formula & method & spontaneous polarisation [μC/cm²] \\
\hline
LiNbO3 (remanent polarisation) & experiment & 70 \\